Laboratory data

In the laboratory, InSb (at 826.6 nm, derived from measured optical constants) shows a reflectance of 40.6 %. According to lab measurements, Pb3Sn4FeSb2S14 (at 400 nm, cylindrite, R2, higher of two polarisations) has a reflectance of 38 %.